Values from experiment

| compound | linear thermal expansion coefficient [10⁻⁶/K], lab-measured |
|---|---|
| SiC (hexagonal (α), along a, 1773 K) | 5.4 |
| Fe0.705Co0.29Mn0.005 (well-annealed alloy, provisional values, 293 K) | 9.4 |
| Au0.755Ag0.245 (303 to 348 K) | 15.3 |
| SrF2 (1300 K) | 31.8 |
| Ti4AlN3 (hexagonal, along a) | 9.6 |
| Si3N4 (ceramic, ceramic of bulk density 3.31 g/cm3) | 3 |
| As2Se3 (amorphous, bulk glass) | 21 |
| Mn (linear term at 0 C of quadratic fit to measured length, 273 K) | 21.61 |
| La2Zr2O7 (pyrochlore, 1273 K) | 9.1 |
| SnO2 (P42/mnm, rutile, in the basal plane, 298 K) | 3.3 |
| La0.9Sr0.1Ga0.5Ni0.5O3 (perovskite, 573 to 973 K) | 13.2 |
| Nb (291 K) | 7.02 |
| Al2O3 (powder, along a, 293 to 773 K) | 6.9 |
| Zn (along c) | 63 |
| Pt0.8Ir0.2 (273.15 to 1773.15 K) | 10.33 |
| Ca5(PO4)3F (hexagonal, along a) | 8.5 |